Reported measurements

formula, source, Curie temperature [K]
Fe3GeTe2 (ferromagnetic transition on cooling; antiferromagnetic phase competes below 152 K), measured, 220
Co2MnGe, measured, 900
Dy (hcp), measured, 90
Fe2F5(H2O)2, measured, 48
"Pt0.9894Co0.0106 (polycrystal, zero field, annealed wire)", measured, 14
Co2MnGa (Heusler), measured, 690
CoMn2O4, measured, 85
MnAs0.7Sb0.3, measured, 230
"Gd4Bi3 (I-43d, anti-Th3P4 type)", measured, 340
"Eu2TiO4 (I4/mmm, K2NiF4 type)", measured, 7.8
Er (transition to conical ferromagnetic state), measured, 20
"YFe11TiC0.9 (I4/mmm, ThMn12 type)", measured, 678
"ErCo2Mn0.6 (Fd-3m, MgCu2 type)", measured, 212
Er3Fe5O12 (garnet), measured, 566
Tb (helical to basal-plane ferromagnet), measured, 220
Fe1.5Mn1.5Ge, measured, 333